Values from experiment

## HfO2 (film, doped with Tb or Eu, spray-deposited film)
Measured results
optical gap: 5.4 eV